Measurements on BaCl2 (298 K) yield a formation enthalpy of -858.1 kJ/mol.
By experiment, one obtains for LaB6 (298 K) a formation enthalpy of -400.4 kJ/mol.
By experiment, one obtains for Ag2O2 (298 K) a formation enthalpy of -25.94 kJ/mol.
By experiment, one obtains for NaBO2 (298 K) a formation enthalpy of -975.7 kJ/mol.